Laboratory data

- Nd2Ti2O7 (film, pseudo-pyrochlore): static permittivity (experimental) 45
- Y2Ba0.7Sr0.3Cu0.5Zn0.5O5 (at 10.1 GHz): static permittivity (experimental) 16.5